Q: What heat capacity has been measured for Ni2Si (293 K)?
A: 16.8 cal/(mol K).

Q: What heat capacity has been measured for CsCl (273 to 293 K)?
A: 12.58 cal/(mol K).

Q: What heat capacity has been measured for Na2S2O3 (273 to 307 K)?
A: 34.9 cal/(mol K).

Q: What heat capacity has been measured for Sb (constant pressure, 293 K)?
A: 6 cal/(mol K).

Task: give the experimental result for Ag (298 K).
Answer: heat capacity 5.8 cal/(mol K)

Q: What heat capacity has been measured for Nd (α, 298.15 K)?
A: 6.55 cal/(mol K).

Task: give the experimental result for Cu2S (298 K).
Answer: heat capacity 18.24 cal/(mol K)

Q: What heat capacity has been measured for SrBr2 (298 K)?
A: 18.37 cal/(mol K).

Task: give the experimental result for MnO2 (298 K).
Answer: heat capacity 12.91 cal/(mol K)

Q: What heat capacity has been measured for Hf (mean over 25-100 C, 298 to 373 K)?
A: 6.25 cal/(mol K).

Q: What heat capacity has been measured for Ag2O (298 K)?
A: 15.7 cal/(mol K).

Q: What heat capacity has been measured for Pb (298 K)?
A: 6.12 cal/(mol K).

Q: What heat capacity has been measured for TaC (298.15 K)?
A: 8.764 cal/(mol K).

Task: give the experimental result for Eu (bcc, 298 K).
Answer: heat capacity 6.48 cal/(mol K)

Task: give the experimental result for KClO3 (298 K).
Answer: heat capacity 24 cal/(mol K)

Q: What heat capacity has been measured for Ag2S (α, 298 K)?
A: 18.287 cal/(mol K).

Q: What heat capacity has been measured for SnTe (298 K)?
A: 12.422 cal/(mol K).

Q: What heat capacity has been measured for ThN (293 K)?
A: 10.75 cal/(mol K).

Q: What heat capacity has been measured for SrCl2 (α, 298 K)?
A: 18.07 cal/(mol K).

Task: give the experimental result for Se (298.15 K).
Answer: heat capacity 5.987 cal/(mol K)

Task: give the experimental result for As2S3 (298 K).
Answer: heat capacity 27.847 cal/(mol K)

Q: What heat capacity has been measured for Cr23C6 (293 K)?
A: 149.2 cal/(mol K).

Task: give the experimental result for K2Mg(SO4)2(H2O)6 (mean over the temperature range, 292 to 323 K).
Answer: heat capacity 106 cal/(mol K)

Q: What heat capacity has been measured for S (rhombic, 298 K)?
A: 5.5 cal/(mol K).